Researchers measured Cu0.2419In0.3111S0.0719Se0.3751 (film, chalcopyrite, direct, nanocrystalline 5-11 nm, p-type, off-stoichiometric EDAX composition, Tauc plot) and found that its optical gap is 1.23 eV.
Researchers measured In2O3 (film, cubic, direct; spray pyrolysis film on glass, optical transmission and reflection, 298 K) and found that its optical gap is 3.18 eV.
When TlS (R-3m, α-NaFeO2 type, normal conditions, approximate, optical absorption) is measured, the optical gap is 1.0 eV.
When GaAs (photon energy where absorption coefficient is 100 cm-1, 298 K) is measured, the optical gap is 1.38 eV.
When InN (P63mc, film, 1.2e+18 carriers per cm³, wurtzite, n-type, In-face, transition at Fermi wave vector, includes Burstein-Moss shift, spectroscopic ellipsometry, in the basal plane) is measured, the optical gap is 0.68 eV.
When In4Sn3O12 (film, 1e+21 carriers per cm³, rough value, sputtered at room temperature, degenerate n-type, optical transmission, 298 K) is measured, the optical gap is 3.5 eV.
When As40S40Se20 (amorphous) is measured, the optical gap is 2.1 eV.
When Ta2O5 (powder, UV-visible absorption) is measured, the optical gap is 3.9 eV.